Measured properties

compound & method & density [g/cm³] \\
\hline
CuTe & experiment & 7.1 \\
Cs (293 K) & experiment & 1.9 \\
HgBr2 (orthorhombic) & experiment & 6 \\
RuO2 (P42/mnm, rutile) & experiment & 7.1 \\
Sm (given as specific gravity) & experiment & 7.5 \\
Ta (453 K) & experiment & 17 \\
YB4 (tetragonal) & experiment & 4.4 \\
Pr (Im-3m, β, bcc, high-temperature phase) & experiment & 6.6 \\
Li2S2O6(H2O)2 & experiment & 2.2 \\
Ca6Fe2(SO4)2.4(B(OH)4)1.2(OH)12(H2O)25 (P31c, sturmanite, calculated from X-ray cell) & experiment & 1.9 \\
Ca3Cr2(SiO4)3 (Ia-3d, garnet, specific gravity calculated from unit cell) & experiment & 3.9 \\
Se (amorphous, specific gravity, water at 0 C = 1) & experiment & 4.2 \\
LiBr (cubic, 298 K) & experiment & 3.5 \\
P (amorphous, scarlet, given as specific gravity) & experiment & 1.9 \\
ZnFe2O4 (Fd-3m, spinel) & experiment & 5.3 \\
Ca3Fe2(SiO4)3 (Ia-3d, andradite, natural gem mineral) & experiment & 3.8 \\
CsZnYTe3 (orthorhombic, X-ray density, 153 K) & experiment & 5.2 \\
CaMn3Al2(PO4)4(OH)2(H2O)8 (whiteite-(CaMnMn), monoclinic) & experiment & 2.7 \\
SiO2 (amorphous, silica glass (lechatelierite)) & experiment & 2.2 \\
Zn3BPO7 (β, hexagonal, calculated from X-ray cell) & experiment & 4.3 \\
Na2CO3 (natrite) & experiment & 2.5 \\
Tl2SeO4 (orthorhombic, 298 K) & experiment & 6.9 \\
NbC (fcc) & experiment & 7.8 \\
Cu0.6Cd0.7In6Se10 (hexagonal, calculated from X-ray cell) & experiment & 5.7 \\